Laboratory data

Experiments find that Al2O3 (polycrystal, hexagonal, high-purity, porosity below 5%, 298 K) has a Young's modulus of 366 GPa.

Experiment gives Re (soft) a Young's modulus of 470 GPa.

Experiment gives Ca5(PO4)3OH (hydroxyapatite, approximate value) a Young's modulus of 110 GPa.

Experiment gives Ni (polycrystal) a Young's modulus of 221 GPa.

Experiments find that Mg has a Young's modulus of 44 GPa.

Experiment gives W (along [111]) a Young's modulus of 392 GPa.

Experiment gives Cu (commercial phosphorus-deoxidised copper) a Young's modulus of 128 GPa.

Experiments find that W0.970Re0.030 (W-3 wt% Re) has a Young's modulus of 403 GPa.

Experiment gives Al2O3 (whisker, along whisker axis) a Young's modulus of 428 GPa.

Experiment gives Mg (298 K) a Young's modulus of 42 GPa.

Experiments find that BeO (ceramic) has a Young's modulus of 399 GPa.

Experiments find that Ni (polycrystal, commercial purity, 99.6% Ni, low carbon) has a Young's modulus of 207 GPa.

Experiments find that Mo (along [111], 293 K) has a Young's modulus of 300 GPa.

Experiments find that AlN (ceramic, hexagonal) has a Young's modulus of 350 GPa.

Experiment gives Si (Fd-3m, diamond, on (111) plane, along in (111) plane) a Young's modulus of 169 GPa.

Experiment gives CaSrZnYbLi0.55Mg0.45 (amorphous) a Young's modulus of 16 GPa.

Experiment gives MgAl2O4 (ceramic, spinel, 298 K) a Young's modulus of 238 GPa.

Experiments find that Mo (filament) has a Young's modulus of 358 GPa.

Experiments find that Si (isotropic aggregate from single-crystal elastic constants) has a Young's modulus of 163 GPa.

Experiment gives Ti0.7580Nb0.1888Ta0.0201Zr0.0331 (Im-3m, polycrystal, β (bcc), composition converted from wt%) a Young's modulus of 43 GPa.

Experiments find that Mg (approximate, listed for magnesium and its alloys) has a Young's modulus of 45 GPa.

Experiments find that Zr (polycrystal, quasistatic, commercial heat-exchanger material, 650 K) has a Young's modulus of 68 GPa.

Experiment gives TiZrNb2.33Ta2.33 (polycrystal, as-cast, arc-melted) a Young's modulus of 135 GPa.

Experiments find that Sm0.20Y0.80S (Fm-3m, NaCl type, along [111]) has a Young's modulus of 78 GPa.

Experiments find that MgO (polycrystal, cubic, 293 K) has a Young's modulus of 300 GPa.

Experiments find that BN (ceramic, α, hot-pressed, along parallel to hot-pressing direction, 973 K) has a Young's modulus of 11 GPa.

Experiments find that TiB2 (P6/mmm, hexagonal, orientation average from single-crystal elastic constants) has a Young's modulus of 561 GPa.

Experiments find that Cu (polycrystal, annealed, commercial purity) has a Young's modulus of 130 GPa.

Experiments find that B4C (298 K) has a Young's modulus of 441 GPa.

Experiment gives ZrO2 (ceramic) a Young's modulus of 210 GPa.

Experiment gives Cr3C2 (orthorhombic) a Young's modulus of 385 GPa.

Experiments find that Sc (close-packed hexagonal) has a Young's modulus of 79 GPa.